{"formula": "TlCrTe2 (powder)", "source": "experimental", "magnetic order": "antiferromagnetic"}
{"formula": "CrS (C2/c, monoclinic)", "source": "experimental", "magnetic order": "antiferromagnetic"}
{"formula": "Fe2O3 (alpha, haematite)", "source": "experimental", "magnetic order": "antiferromagnetic"}
{"formula": "HoCu2Si2", "source": "experimental", "magnetic order": "antiferromagnetic"}
{"formula": "MoF3 (distorted ReO3 type, G type)", "source": "experimental", "magnetic order": "antiferromagnetic"}
{"formula": "Mn0.89Cu0.11CoGe (P63/mmc, polycrystal, hexagonal Ni2In type, melt-spun ribbon, as-quenched)", "source": "experimental", "magnetic order": "ferromagnetic"}
{"formula": "GdNiO3 (perovskite)", "source": "experimental", "magnetic order": "antiferromagnetic"}
{"formula": "Th2Co17", "source": "experimental", "magnetic order": "ferromagnetic"}
{"formula": "NaMnF3 (orthorhombic perovskite, canted)", "source": "experimental", "magnetic order": "antiferromagnetic"}
{"formula": "EuO (cubic)", "source": "experimental", "magnetic order": "ferromagnetic"}
{"formula": "DyCo3B2", "source": "experimental", "magnetic order": "ferrimagnetic"}
{"formula": "Fe2O3 (α, hematite)", "source": "experimental", "magnetic order": "antiferromagnetic"}
{"formula": "La2Co3", "source": "experimental", "magnetic order": "antiferromagnetic"}
{"formula": "Nd3Ni13B2", "source": "experimental", "magnetic order": "antiferromagnetic"}
{"formula": "Au4V", "source": "experimental", "magnetic order": "ferromagnetic"}
{"formula": "MnCoSi (helical)", "source": "experimental", "magnetic order": "antiferromagnetic"}
{"formula": "CuMnSb", "source": "experimental", "magnetic order": "antiferromagnetic"}
{"formula": "Nd2Fe11.96Si2.04B (P42/mnm)", "source": "experimental", "magnetic order": "ferromagnetic"}
{"formula": "Co0.67Gd0.33 (cubic)", "source": "experimental", "magnetic order": "ferrimagnetic"}
{"formula": "NpFe2 (Laves)", "source": "experimental", "magnetic order": "ferromagnetic"}
{"formula": "NiMn (polycrystal, ordered tetragonal)", "source": "experimental", "magnetic order": "antiferromagnetic"}
{"formula": "Cr (Im-3m, bcc)", "source": "experimental", "magnetic order": "antiferromagnetic"}
{"formula": "Gd3Fe5O12 (garnet, has a compensation point)", "source": "experimental", "magnetic order": "ferrimagnetic"}
{"formula": "Mn2VO(PO4)2(H2O)", "source": "experimental", "magnetic order": "antiferromagnetic"}
{"formula": "UCr2Si2 (I4/mmm, ThCr2Si2 type)", "source": "experimental", "magnetic order": "antiferromagnetic"}
{"formula": "KMnCl3(H2O)2", "source": "experimental", "magnetic order": "antiferromagnetic"}
{"formula": "CeCoGe2.1Si0.9 (I4mm, BaNiSn3 type)", "source": "experimental", "magnetic order": "antiferromagnetic"}
{"formula": "Ni3Al (weak itinerant ferromagnet)", "source": "experimental", "magnetic order": "ferromagnetic"}
{"formula": "Fe7S8 (pyrrhotite)", "source": "experimental", "magnetic order": "ferrimagnetic"}
{"formula": "UGeS (P4/nmm, powder, PbFCl type)", "source": "experimental", "magnetic order": "antiferromagnetic"}
{"formula": "MnPSe3 (in-plane moments, XY type)", "source": "experimental", "magnetic order": "antiferromagnetic"}
{"formula": "MnO (rock-salt, 80 K)", "source": "experimental", "magnetic order": "antiferromagnetic"}